formula	elastic constant C11 (experimental) [GPa]
Ho (hexagonal, 298 K)	76
ZnTe (cubic, 298 K)	72
Fe0.813Ga0.187	196
V (adiabatic, 0 K)	232
U (orthorhombic, 298 K)	215
SiC (P63mc, 4H)	507
SiO2 (α-quartz, just below alpha-beta transition, 843 K)	72
KCl (150 K)	46
SrMoO4 (tetragonal)	115
RbI (300 K)	26
Hf (α, adiabatic, 298 K)	181
CaMoO4 (tetragonal, 298 K)	145
Co (P63/mmc, hcp)	320
InSb (300 K)	65
Mg0.44Fe0.56O (magnesiowustite)	244
Ir (300 K)	580
Bi (trigonal, 293 K)	64
Ta (cubic, 298 K)	262
LiIO3 (α)	82
Fe (α (ferrite))	237
Na0.91Ca0.09Al1.09Si2.91O8 (plagioclase)	75
CdS (greenockite)	88
Gd (300 K)	68
KI (adiabatic)	27
Hg5In2Te8 (F-43m, 77 K)	50
SiO2 (quartz, adiabatic)	86
CaF2 (293 K)	165
Er (P63/mmc, hcp, adiabatic, 298 K)	86
MgAl2O4 (spinel, 500 K)	284
Fe (cubic, 298 K)	226
(NH4)2BeF4 (290 K)	33
PbTiO3 (cubic paraelectric, 783 K)	234